For dirubidium telluride (Rb₂Te), the band gap is around 3.3 eV.

The conduction band of cerium sesquitelluride lies 1.2 eV above its valence band.